compound, source, formation enthalpy [kJ/mol]
"B2S3 (monoclinic, 298 K)", measured, -252.3
"SiC (cubic, 298 K)", measured, -66.9
"MgCr2O4 (spinel, 298 K)", measured, -1777.8
"CaCO3 (R-3c, calcite, 298 K)", measured, -1208
GeSb2Te4, measured, -92
"Ca2SiO4 (γ (calcium olivine), 298 K)", measured, -2318
"Au2P3 (C2/m, 298 K)", measured, -102.5
TeP2O7 (298 K), measured, -1925.9
"PCl5 (relative to red phosphorus, 298 K)", measured, -400
AlCl3 (298 K), measured, -704.6
W5Si3, measured, -134
P4O10 (298.15 K), measured, -3013
"PbO (yellow, 298 K)", measured, -217
Nb2O5, measured, -1898.7
"XeF4 (solid, 298.15 K)", measured, -267.1
Au(OH)3 (298 K), measured, -425
"ThO2 (Fm-3m, CaF2 type, 298 K)", measured, -1227
SbOCl (298 K), measured, -374
"CdCO3 (R-3c, G0_2 (calcite type), 298.15 K)", measured, -751.9
MgS (298 K), measured, -351.6
NaOH (298 K), measured, -425.93
Sr3PuO6 (298.15 K), measured, -3042.1
SiO2 (298 K), measured, -879
Cd(OH)2, measured, -561.5